Task: give the experimental result for MgSiO3 (perovskite, K' fixed at 4).
Answer: bulk modulus 254 GPa

Task: give the experimental result for TaC0.994 (polycrystal, 298 K).
Answer: bulk modulus 344 GPa